- USiO4 (I41/amd, at 589 nm, coffinite, average index, synthetic): refractive index (experimental) 1.83
- LiNbO3 (at 1300 nm, trigonal, congruent melt, along c): refractive index (experimental) 2.146
- Pb(UO2)(SiO4)(H2O) (P21/c, at 589 nm, kasolite, greatest principal value): refractive index (experimental) 1.95
- CaFeSi2O6 (C2/c, at 589 nm, hedenbergite, synthetic end-member, greatest principal value): refractive index (experimental) 1.755
- Ca3Al2(SiO4)3 (Ia-3d, at 589 nm, grossularite garnet, natural gem): refractive index (experimental) 1.745
- Ca12Al14O33(H2O) (cubic, hydrated C12A7, about 1.4 wt% water): refractive index (experimental) 1.62
- SiO2 (P42/mnm, at 589 nm, rutile, middle principal value): refractive index (experimental) 1.8
- B (film, at 2400 nm): refractive index (experimental) 3.7
- ZrF4 (at 589 nm, least principal value): refractive index (experimental) 1.57
- BaF2 (wavelength not stated; range 0.2-11 um): refractive index (experimental) 1.47
- CaCO3 (Pnma, at 486 nm, aragonite, middle principal value): refractive index (experimental) 1.6905
- Pb3(CO3)2(OH)2 (at 550 nm, mean index): refractive index (experimental) 2.01